The conduction band of FeP4 lies 0.32 eV above its valence band. EuNi2P2 is a metal, with no band gap. NiPS3 is characterized by a band gap of 1.6 eV. It takes 2.17 eV to lift an electron across the band gap of Cs5P5Se12.